Measured properties

formula, source, unit cell
"S (γ-S7, 163 K)", measured, "a = 9.68 Å, b = 7.641 Å, c = 9.409 Å"
"Cr2Ge2Te6 (trigonal, 270 K)", measured, "a = 6.809 Å, c = 20.444 Å"
"Na4Al3Si3O12Cl (P-43n, sodalite)", measured, a = 8.882 Å
"Nb0.435Hf0.565 (cubic, annealed at 1000 C and quenched)", measured, a = 3.42 Å
K3Fe(CN)6 (monoclinic), measured, "a = 13.42 Å, b = 10.4 Å, c = 8.38 Å"
HgNH2Cl (orthorhombic), measured, "a = 5.167 Å, b = 4.357 Å, c = 6.69 Å"
"Ta34Nb33Hf8Zr14Ti11 (Im-3m, polycrystal, bcc)", measured, a = 3.36 Å
SiP2O7 (K6_1), measured, a = 7.46 Å
"GdNi4B (P6/mmm, 298 K)", measured, c = 6.956 Å
"URe2 (P63/mmc, MgZn2 type, high-temperature form, above 180 C)", measured, "a = 5.433 Å, c = 8.501 Å"
MgLa6Ge2S14 (hexagonal), measured, a = 10.35 Å
Mn3As (Mn3As type), measured, "a = 3.788 Å, b = 3.788 Å, c = 16.29 Å"
"AlAu4 (β, cI2)", measured, a = 3.24 Å
"Pb10(PO4)4(SiO4)2 (P63/m, apatite)", measured, c = 7.327 Å
EuI2 (SrI2 type), measured, "a = 15.12 Å, b = 8.18 Å, c = 7.83 Å"
Na3TiF6 (cryolite type), measured, "a = 5.53 Å, b = 5.83 Å, c = 7.99 Å"
LiHg3 (hexagonal), measured, "a = 6.24 Å, c = 4.794 Å"
"Np (α, oP8, 298 K)", measured, "a = 6.663 Å, b = 4.723 Å, c = 4.887 Å"
"(ZrO2)0.9(Y2O3)0.1 (Fm-3m, ceramic, cubic fluorite type)", measured, a = 5.134 Å
"Pu (Fm-3m, δ, fcc)", measured, a = 4.637 Å
Ga0.5In0.5(CN)3 (powder), measured, a = 5.464 Å
Pb3Sb2S6 (orthorhombic), measured, a = 11.4 Å
"Ni0.8Zn0.2Fe2O4 (Fd-3m, powder, spinel, sol-gel, calcined at 450 °C)", measured, a = 8.393 Å
"TiO2 (I41/amd, film, anatase, on TiN deposited at 380 C)", measured, "a = 3.774 Å, c = 9.453 Å"
"Fe1.8Cr1.2O4 (Fd-3m, powder, spinel, crystallite size 78 nm)", measured, a = 8.405 Å
LiMnSO4F (triplite), measured, "a = 13.27 Å, b = 6.416 Å, c = 10.039 Å"
"NaFe3Al6B3Si6O27(OH)4 (schorl, tourmaline)", measured, "a = 16.032 Å, c = 7.149 Å"
KClO3 (monoclinic), measured, "a = 7.085 Å, b = 5.585 Å, c = 4.647 Å"
KTiMn2Fe2(PO4)4(OH)3(H2O)15 (matveevite), measured, "a = 12.42 Å, b = 20.52 Å, c = 10.52 Å"
"CuBr (F-43m, sphalerite, shock-synthesized, metastable contracted cell)", measured, a = 5.643 Å
YBa2Cu4O8 (orthorhombic Ammm), measured, "a = 3.84 Å, b = 3.87 Å, c = 27.22 Å"
La2CuO4 (orthorhombically distorted K2NiF4 type), measured, "a = 5.363 Å, b = 5.409 Å, c = 13.17 Å"